Pt (at 1550 nm) | experimental | reflectance 76.2 %
Au (film, at 220 nm, fresh vacuum-deposited surface) | experimental | reflectance 27.5 %
VS4 (C2/c, at 580 nm, patronite, R2, maximum of anisotropic section) | experimental | reflectance 31.4 %
RhNiAs (P4/nmm, at 546 nm, zaccariniite, Cu2Sb type, R2, natural grain) | experimental | reflectance 53.2 %
Pt (film, at 220 nm, freshly evaporated opaque film) | experimental | reflectance 40.5 %
Pb2Bi2S5 (at 546 nm, cosalite, R1, lower principal reflectance, natural mineral) | experimental | reflectance 41.4 %
Pb4FeSb6S14 (P21/c, at 700 nm, jamesonite, R2, maximum for polarised light) | experimental | reflectance 35 %
Co3S4 (Fd-3m, at 625 nm, linnaeite, mean value, unpolarised, in air) | experimental | reflectance 49.2 %
Ag3AsS3 (proustite, white light, natural mineral, mean value) | experimental | reflectance 26.4 %
Ni11As8 (P41212, at 640 nm, maucherite, R1, lower reflectance of anisotropic section) | experimental | reflectance 53.8 %
Ni (film, at 10600 nm, evaporated film, 298 K) | experimental | reflectance 97 %
Fe3O4 (Fd-3m, at 546 nm, magnetite) | experimental | reflectance 19.9 %